Reported measurements

ZnTe (film, heavily N-doped p-type film, in-plane lattice parameter) by measurement -> unit cell a = 6.078 Å
LiAlSiO4 (β-eucryptite) by measurement -> unit cell a = 5.2 Å, c = 11.17 Å
Ta1.88Al0.12O4.88 (powder, L-Ta2O5 related, incommensurately modulated, average subcell of incommensurate structure, 973 K) by measurement -> unit cell a = 6.246 Å, b = 3.652 Å, c = 3.877 Å
Mn2GeO4 (β, modified spinel) by measurement -> unit cell a = 6.025 Å, b = 12.095 Å, c = 8.752 Å
Ti2O3 (R-3c) by measurement -> unit cell a = 5.16 Å, c = 13.57 Å
In2O3 (cubic, body-centred) by measurement -> unit cell a = 10.118 Å
Am (α, double hcp, 298 K) by measurement -> unit cell a = 3.468 Å, c = 11.241 Å
Cu0.22Cd0.78Ga0.22Se1.22 (cubic, homogeneity limit at 600 C, annealed) by measurement -> unit cell a = 5.906 Å
Lu2SiO5 (monoclinic B2/b, B2/b setting, monoclinic angle is gamma) by measurement -> unit cell a = 14.277 Å, b = 10.246 Å, c = 6.64 Å
LuCo4B (P6/mmm, CeCo4B type, 298 K) by measurement -> unit cell a = 4.94 Å
V3Rh (Pm-3n, A15) by measurement -> unit cell a = 4.785 Å
Ca(Ni0.5Re0.5)O3 (orthorhombic) by measurement -> unit cell a = 5.45 Å, b = 7.67 Å, c = 5.55 Å